Laboratory data

As measured, MoSi2 (813 K) is found to have a thermal conductivity of 22.2 W/(m K).
Cu2Se (Fm-3m, β, lattice part, approximate, 1000 K) was studied experimentally, and its thermal conductivity equals 0.5 W/(m K).
As measured, GeO2 (amorphous, 100 K) is found to have a thermal conductivity of 0.8 W/(m K).
As measured, CaAl2Si2O8 (P-1, anorthite) is found to have a thermal conductivity of 1.54 W/(m K).
As2S3 (amorphous, 283 K) was studied experimentally, and its thermal conductivity equals 0.163 W/(m K).
As measured, Ti (α) is found to have a thermal conductivity of 15.1 W/(m K).
As measured, Be (673 K) is found to have a thermal conductivity of 130 W/(m K).
As measured, Mo (293 K) is found to have a thermal conductivity of 122.8 W/(m K).
Y (polycrystal, 80 K) was studied experimentally, and its thermal conductivity equals 15.7 W/(m K).
P (Cmce, polycrystal, black, 273 K) was studied experimentally, and its thermal conductivity equals 13.2 W/(m K).
As measured, Mg1.72Fe0.28SiO4 (olivine, 298 K) is found to have a thermal conductivity of 4.81 W/(m K).
Al2O3 (ceramic, 99% pure) was studied experimentally, and its thermal conductivity equals 20 W/(m K).
As measured, UO2 (Fm-3m, CaF2 type, 298 K) is found to have a thermal conductivity of 10 W/(m K).
Ni (commercially pure, at 60% of melting temperature) was studied experimentally, and its thermal conductivity equals 72 W/(m K).
Au (smoothed by polynomial fit in temperature, 298 K) was studied experimentally, and its thermal conductivity equals 317.42 W/(m K).
Al2O3 (ceramic) was studied experimentally, and its thermal conductivity equals 20 W/(m K).